Laboratory data

Gd2(SO4)3(H2O)8 (298.15 K) | experimental | heat capacity 588 J/(mol K)